Experimental results

Q: What band gap has been measured for ZnSnP2 (chalcopyrite)?
A: 1.45 eV.

Task: give the experimental result for SiC (hexagonal, indirect, optical absorption, 300 K).
Answer: band gap 2.86 eV

Task: give the experimental result for PbSe (direct, at L point).
Answer: band gap 0.26 eV

Q: What band gap has been measured for SrTiO3 (perovskite, indirect, approximate)?
A: 3.2 eV.

Task: give the experimental result for Cu1.69S.
Answer: band gap 1.2 eV

Q: What band gap has been measured for Mg2Si (thermal gap from log conductivity vs 1/T, electrical conductivity vs temperature)?
A: 0.7 eV.

Q: What band gap has been measured for GaSb (F-43m, zincblende, 300 K)?
A: 0.69 eV.

Q: What band gap has been measured for CdTe (direct, 77 K)?
A: 1.55 eV.

Q: What band gap has been measured for GaSb (zincblende, direct, 0 K)?
A: 0.82 eV.

Task: give the experimental result for GaAs (cubic, 0 K).
Answer: band gap 1.52 eV

Task: give the experimental result for ZnS2 (Pa-3, pyrite).
Answer: band gap 2.5 eV

Task: give the experimental result for InN (hexagonal, reported values vary greatly, 293 K).
Answer: band gap 0.7 eV

Q: What band gap has been measured for GaN (2H, direct)?
A: 3.39 eV.

Task: give the experimental result for PbTe (0 K).
Answer: band gap 0.19 eV

Task: give the experimental result for InP (p-type, Zn-doped).
Answer: band gap 1.35 eV

Q: What band gap has been measured for Al2O3 (corundum)?
A: 8.3 eV.

Task: give the experimental result for Hg3S2Cl2 (indirect).
Answer: band gap 2.56 eV

Task: give the experimental result for Bi12SiO20 (powder, phase in a mixed-phase bismuth silicate powder).
Answer: band gap 2.88 eV

Q: What band gap has been measured for InP (F-43m, zincblende, direct, 300 K)?
A: 1.28 eV.

Q: What band gap has been measured for P (monolayer, black phosphorus, scanning tunnelling microscopy)?
A: 2.05 eV.

Q: What band gap has been measured for BiOCl (P4/nmm, matlockite (PbFCl type), indirect)?
A: 3.46 eV.

Task: give the experimental result for Ag2S (α, high-temperature phase, stable above about 180 C).
Answer: band gap 0.4 eV

Task: give the experimental result for CuInSe2 (77 K).
Answer: band gap 1.04 eV

Q: What band gap has been measured for CuI (298 K)?
A: 2.95 eV.

Q: What band gap has been measured for PbSe (rock salt, 300 K)?
A: 0.27 eV.

Q: What band gap has been measured for BN (hexagonal (h-BN))?
A: 5.94 eV.

Q: What band gap has been measured for SiC (21R, indirect, exciton energy gap (exciton binding energy not added), 4 K)?
A: 2.85 eV.

Task: give the experimental result for InAs (extrapolated to 0 K, 0 K).
Answer: band gap 0.42 eV

Q: What band gap has been measured for SiC (F-43m, zincblende, indirect, 300 K)?
A: 2.42 eV.

Task: give the experimental result for InP (direct, at low temperature).
Answer: band gap 1.42 eV

Task: give the experimental result for Cu3AsS4 (orthorhombic, photoelectric, 77 K).
Answer: band gap 1.48 eV

Task: give the experimental result for Si (Fd-3m, diamond, indirect).
Answer: band gap 1.2 eV